ErMn2O5 (20 K) | lab-measured | unit cell a = 7.29 Å, b = 8.4 Å, c = 5.66 Å
Hg6Si2O7 (edgarbaileyite) | lab-measured | unit cell a = 11.755 Å, b = 7.678 Å, c = 5.991 Å
TiCl4 (monoclinic) | lab-measured | unit cell a = 9.7 Å, b = 6.48 Å, c = 9.75 Å
GdFeAl (P63/mmc, MgZn2 type (C14)) | lab-measured | unit cell a = 5.41 Å, c = 8.81 Å
FeSO4(H2O)7 (monoclinic) | lab-measured | unit cell a = 14.11 Å, b = 6.51 Å, c = 11.02 Å
BaCuO2.5 (powder, orthorhombic cell) | lab-measured | unit cell a = 7.4 Å, b = 4.23 Å, c = 11.4 Å
TiOBr (orthorhombic) | lab-measured | unit cell a = 3.787 Å, b = 3.487 Å, c = 8.529 Å
Yb2Si2O7 (powder, β (keiviite)) | lab-measured | unit cell a = 6.801 Å, b = 8.875 Å, c = 4.707 Å
FeAs (MnP type (B31), Pbnm setting) | lab-measured | unit cell a = 6.028 Å, b = 5.439 Å, c = 3.373 Å
LaP (Fm-3m, B1) | lab-measured | unit cell a = 6.035 Å
PuAl3 (hexagonal) | lab-measured | unit cell a = 6.17 Å, c = 14.5 Å
SmFe11TiN (I4/mmm, ThMn12 type) | lab-measured | unit cell a = 8.65 Å, c = 4.82 Å
Fe0.64Mn0.36 (Fm-3m, polycrystal, austenite (γ), fcc, homogenized, 98.1 wt% austenite) | lab-measured | unit cell a = 3.56 Å
Ho31O27(BO3)3(BO4)6 (R-3) | lab-measured | unit cell a = 26.579 Å, c = 11.469 Å
Sr6Ca4(PO4)6F2 (P63, apatite) | lab-measured | unit cell a = 9.63 Å, c = 7.22 Å
YbPtBi (F-43m, half-Heusler) | lab-measured | unit cell a = 6.591 Å
CoSb2 (marcasite type, axes set with a shortest) | lab-measured | unit cell c = 6.43 Å
Ni0.7Cu0.3Al (Pm-3m, polycrystal, B2 (CsCl type), melt-spun ribbon) | lab-measured | unit cell a = 2.901 Å
Na6Cu8Sn3Se13 (cubic) | lab-measured | unit cell a = 18.475 Å
MgFe2O4 (Fd-3m, spinel) | lab-measured | unit cell a = 8.395 Å
TaP2 (NbAs2 type) | lab-measured | unit cell a = 8.87 Å, b = 3.267 Å, c = 7.497 Å
Nb0.582N0.418 (Fm-3m, film, B1 (NaCl type)) | lab-measured | unit cell a = 4.362 Å
V2PC (P63/mmc) | lab-measured | unit cell a = 3.08 Å, c = 10.9 Å
IF7 (S I plastic cubic) | lab-measured | unit cell a = 6.28 Å
Nb0.527N0.473 (γ) | lab-measured | unit cell a = 2.958 Å, c = 2.779 Å
Au2Mn (293 K) | lab-measured | unit cell a = 3.363 Å
Nd0.65Y0.35MnO3 (polycrystal, orthorhombic perovskite, Pbnm, prepared in air, 300 K) | lab-measured | unit cell a = 5.354 Å, b = 5.832 Å, c = 7.477 Å
Ag2PbGeS4 (orthorhombic) | lab-measured | unit cell c = 6.768 Å
NiS (P63/mmc, NiAs type, high-temperature form) | lab-measured | unit cell a = 3.43 Å, c = 5.34 Å
Na2U2O7 | lab-measured | unit cell a = 6.812 Å, b = 11.79 Å, c = 17.742 Å
NH4FeF3 (Pm-3m, cubic perovskite) | lab-measured | unit cell a = 4.177 Å
Ho6Cu8Ge8 (Gd6Cu8Ge8 type) | lab-measured | unit cell a = 13.84 Å, b = 6.62 Å, c = 4.17 Å